Reported measurements

Na2UF6 (for U-F) by measurement -> bond length 2.39 Å
Hg(NH3)2Br2 (cubic, for Hg-Br) by measurement -> bond length 2.98 Å